When C (Fd-3m, diamond, 72.9 K) is measured, the elastic constant C12 is 125 GPa.
When Be3Al2Si6O18 (P6/mcc, beryl, 298 K) is measured, the elastic constant C12 is 123.8 GPa.
Researchers measured PbTiO3 (tetragonal) and found that its elastic constant C12 is 90 GPa.
When Mo (73 K) is measured, the elastic constant C12 is 156.2 GPa.
Researchers measured Er (P63/mmc, hcp, 300 K) and found that its elastic constant C12 is 29.29 GPa.
Researchers measured Ge (298 K) and found that its elastic constant C12 is 49.4 GPa.
When CrMnFeCoNi (fcc, 300 K) is measured, the elastic constant C12 is 118 GPa.
When Mg1.89Si0.97H0.33O4 (Fd-3m, hydrous ringwoodite (γ)) is measured, the elastic constant C12 is 92 GPa.
When Pb (Fm-3m, fcc, 298 K) is measured, the elastic constant C12 is 40.9 GPa.
When Fe3Si (293 K) is measured, the elastic constant C12 is 156 GPa.
Researchers measured Ca5(PO4)3F (fluorapatite, natural Durango crystal, adiabatic, 298 K) and found that its elastic constant C12 is 48.8 GPa.
Researchers measured NaCl (Fm-3m, rock-salt, 298 K) and found that its elastic constant C12 is 13 GPa.
Researchers measured Cd (adiabatic, 298 K) and found that its elastic constant C12 is 39.7 GPa.
Researchers measured CuI (F-43m, sphalerite) and found that its elastic constant C12 is 30.7 GPa.
When Ca5(PO4)3F (P63/m, fluorapatite) is measured, the elastic constant C12 is 44.5 GPa.
Researchers measured Mg0.75Fe0.36Al1.90O4 (spinel (pleonaste)) and found that its elastic constant C12 is 163.3 GPa.
When Cu0.96Zn0.04 (α) is measured, the elastic constant C12 is 117.7 GPa.
When ZnSe (F-43m, zinc blende) is measured, the elastic constant C12 is 53.9 GPa.
Researchers measured HfV2 (Fd-3m, Laves C15, 200 K) and found that its elastic constant C12 is 102 GPa.
Researchers measured ZnS (P63mc, wurtzite) and found that its elastic constant C12 is 66.3 GPa.
When CaMoO4 (tetragonal, 298 K) is measured, the elastic constant C12 is 61.8 GPa.
When W (bcc) is measured, the elastic constant C12 is 205 GPa.
Researchers measured Fe (bcc, 520 K) and found that its elastic constant C12 is 135 GPa.
When LiBr (Fm-3m, NaCl type, adiabatic, 300 K) is measured, the elastic constant C12 is 18.9 GPa.
When Re (298 K) is measured, the elastic constant C12 is 270 GPa.
When LiTaO3 (298 K) is measured, the elastic constant C12 is 47 GPa.
When MgAl2O4 (298 K) is measured, the elastic constant C12 is 153 GPa.
Researchers measured NaCl (halite, 298 K) and found that its elastic constant C12 is 12.25 GPa.
When Cu0.71Zn0.29 (Fm-3m, A1, adiabatic, 298 K) is measured, the elastic constant C12 is 113.9 GPa.
When PbS (Fm-3m, galena, 298 K) is measured, the elastic constant C12 is 24.4 GPa.
Researchers measured Mo and found that its elastic constant C12 is 155 GPa.
Researchers measured Hg5In2Te8 (F-43m, 77 K) and found that its elastic constant C12 is 33.3 GPa.